Experimental results

As measured, KAlSi2O6 (at 589 nm, leucite, tetragonal) is found to have a refractive index of 1.5.
VOSO4(H2O)5 (P21/c, at 589 nm, minasragrite, middle principal value) was studied experimentally, and its refractive index equals 1.5.
As measured, Zn4(OH)2(Si2O7)(H2O) (at 589 nm, hemimorphite, middle principal value) is found to have a refractive index of 1.6.
As measured, NaAlSi3O8 (at 589 nm, greatest principal value) is found to have a refractive index of 1.5.
CdS (P63mc, at 589 nm, greenockite, least principal value) was studied experimentally, and its refractive index equals 2.5.
As measured, RbH2AsO4 (at 694 nm, in the basal plane, 293 K) is found to have a refractive index of 1.6.
As measured, VO2 (at 630 nm, probably evaporated film) is found to have a refractive index of 2.5.
As measured, K2Mg(SO4)2(H2O)6 (P21/c, at 589 nm, picromerite, middle principal value) is found to have a refractive index of 1.5.
As measured, Na2SiO3 (Cmc21, at 589 nm, orthorhombic, least principal value) is found to have a refractive index of 1.5.
Ca2Mn(AsO4)2(H2O)2 (at 589 nm, brandtite, greatest principal value) was studied experimentally, and its refractive index equals 1.7.
Pd (film, at 546.1 nm, evaporated) was studied experimentally, and its refractive index equals 2.3.
As measured, CaMn6Si3O16(H2O)7 (at 589 nm, bostwickite, least principal value) is found to have a refractive index of 1.8.